## Dy (P63/mmc, hcp, in the basal plane, 300 K)
Measured results
resistivity: 100.3 μΩ cm

## Lu (ideal, residual resistivity subtracted, 295 K)
Measured results
resistivity: 53 μΩ cm

## W (293 K)
Measured results
resistivity: 5.69 μΩ cm

## Nb4AlC3 (ceramic)
Measured results
resistivity: 75.2 μΩ cm

## GdTe (cubic)
Measured results
resistivity: 700 μΩ cm

## YB4 (in the basal plane, 293 K)
Measured results
resistivity: 28.5 μΩ cm

## TiSi2 (film, lowest reported thin-film value, 295 K)
Measured results
resistivity: 13 μΩ cm

## Pd (given as conductivity, 455 K)
Measured results
resistivity: 16.6 μΩ cm

## Cu (1173 K)
Measured results
resistivity: 8.5 μΩ cm

## SrRuO3 (Pnma, orthorhombic perovskite, approximate)
Measured results
resistivity: 400 μΩ cm

## WSi2 (film, co-sputtered, sintered at 1000 C)
Measured results
resistivity: 70 μΩ cm

## Hf (α, 293 K)
Measured results
resistivity: 32.1 μΩ cm

## Fe
Measured results
resistivity: 9.718 μΩ cm

## Mg (293 K)
Measured results
resistivity: 4.17 μΩ cm

## Al (conductivity, soft (annealed), 293 K)
Measured results
resistivity: 2.78 μΩ cm

## Cu0.228Pd0.772 (polycrystal, 293 K)
Measured results
resistivity: 36.99 μΩ cm

## As (given as conductivity, 298 K)
Measured results
resistivity: 26 μΩ cm

## Zr (polycrystal, commercially pure, 99.2% Zr+Hf, up to 4.5 wt% Hf)
Measured results
resistivity: 39.7 μΩ cm

## C (graphite, pyrolytic graphite, along a)
Measured results
resistivity: 60 μΩ cm

## TaGe2 (77 K)
Measured results
resistivity: 13 μΩ cm

## Pt0.807Ru0.193 (nominal composition, converted from wt%)
Measured results
resistivity: 43 μΩ cm

## Al (residual resistivity subtracted, 150 K)
Measured results
resistivity: 1.1 μΩ cm

## Eu (residual resistivity subtracted, 150 K)
Measured results
resistivity: 75 μΩ cm

## Bi (undoped, along a, 300 K)
Measured results
resistivity: 110 μΩ cm